{"formula": "Mg (for Mg, 740 to 908 K)", "source": "measured", "activation energy of diffusion [kcal/mol]": 32.5}
{"formula": "CuZn (β-brass, disordered state, fit above the 468 C ordering temperature, for Cu)", "source": "measured", "activation energy of diffusion [kcal/mol]": 22.74}